Experiments find that CaMn2Be3(SiO4)3 (trimerite) has a unit cell of a = 8.09 Å, b = 7.61 Å, c = 14.06 Å.